{"formula": "GaAs (F-43m, zinc blende, 300 K)", "source": "experimental", "zone-centre TO phonon [meV]": 33}